Pb9Sb8S21 (semseyite, monoclinic) | measured | monoclinic angle β 106 °
K2Na2Sn3S8 (monoclinic) | measured | monoclinic angle β 97.899 °
Fe7S8 (4C pyrrhotite) | measured | monoclinic angle β 90.3 °
Pb4In3Bi7S18 | measured | monoclinic angle β 97.1 °
Ir3Si5 (monoclinic) | measured | monoclinic angle β 116.69 °
PuNi4 (monoclinic) | measured | monoclinic angle β 100 °
K2Ag2SnSe4 (monoclinic) | measured | monoclinic angle β 113.56 °
Cs2CO3 | measured | monoclinic angle β 95.85 °
Ce2SiS5 (monoclinic) | measured | monoclinic angle β 101.55 °
Pb28As12S46 (jordanite, natural, with up to 1.56% Tl) | measured | monoclinic angle β 117.8 °
Sc7Cl10C2 | measured | monoclinic angle β 99.81 °
Na3(UO2)2F3(OH)4(H2O)2 | measured | monoclinic angle β 94.76 °
GdO(OH) (monoclinic) | measured | monoclinic angle β 108.9 °
Sm(PO3)3 (monoclinic C-form, Ic setting) | measured | monoclinic angle β 97.57 °
In2SnS4 (monoclinic, a = 2861 pm cell) | measured | monoclinic angle β 109 °
Eu2W3O12 (defect scheelite, Eu2W3O12 type) | measured | monoclinic angle β 109.63 °